Researchers measured Gd3Sc2Ga3O12 (Ia-3d, garnet, 298 K) and found that its band gap is 6.4 eV. When CdS (300 K) is measured, the band gap is 2.55 eV. When Xe (Fm-3m, fcc) is measured, the band gap is 9.3 eV. When FeNb2O6 (columbite, Fe2+ to Nb5+ charge transfer) is measured, the band gap is 2.08 eV. When ZnS (cubic, -43m) is measured, the band gap is 3.68 eV. When SiC (3C, 0 K) is measured, the band gap is 2.4 eV. When HgI2 (alpha) is measured, the band gap is 2.1 eV. When ZnSiP2 (I-42d, pseudodirect, possibly indirect or defect-related; E perpendicular to c, absorption, 300 K) is measured, the band gap is 2.07 eV. When ZnSe (cubic, direct, fit extrapolated to 0 K, 0 K) is measured, the band gap is 2.83 eV. When GaP (indirect, X conduction-band minimum above valence band top) is measured, the band gap is 2.33 eV. When In0.72Ga0.28As (film, undoped epilayer on InP) is measured, the band gap is 0.55 eV. Researchers measured KI (Fm-3m, NaCl structure) and found that its band gap is 6.07 eV. When TiO2 (Pbca, brookite, direct) is measured, the band gap is 3.4 eV. When Al0.2Ga0.8As (film, host layers of quantum well solar cell) is measured, the band gap is 1.7 eV. When Si (Cmcm, Si24 open-framework (Cmcm), quasi-direct, approximate value) is measured, the band gap is 1.3 eV. When Al0.44Gd3(Si0.70Al0.30)S7 is measured, the band gap is 2.34 eV. Researchers measured Ga0.5In0.5P (direct, lattice-matched to GaAs, disordered alloy, approximate composition) and found that its band gap is 1.92 eV. Researchers measured CdTe (bulk, listed as optical band gap) and found that its band gap is 1.5 eV. Researchers measured CdTe (film, epitaxial layer, cryogenic temperature) and found that its band gap is 1.6 eV. When Al0.3Ga0.7As (direct) is measured, the band gap is 1.85 eV. Researchers measured CdTe (direct, 298 K) and found that its band gap is 1.48 eV. When As2Se3 (amorphous, 0 K) is measured, the band gap is 1.6 eV. When ZnO (film, electrodeposited layer) is measured, the band gap is 3.3 eV. When Hg0.8Cd0.2Te (F-43m, zincblende, direct, 77 K) is measured, the band gap is 0.09 eV. Researchers measured CsI and found that its band gap is 6.3 eV. Researchers measured Li2Nd2Ti3O10 (powder) and found that its band gap is 3.65 eV. When YFeO3 is measured, the band gap is 2.43 eV. When Cd0.9Zn0.1Te (298 K) is measured, the band gap is 1.57 eV. Researchers measured CsSmGeSe4 (orthorhombic) and found that its band gap is 2.2 eV. When Ta2O5 (approximate value) is measured, the band gap is 4.0 eV. When CdTe (bulk macrocrystals) is measured, the band gap is 1.5 eV. When HgI2 (300 K) is measured, the band gap is 2.14 eV.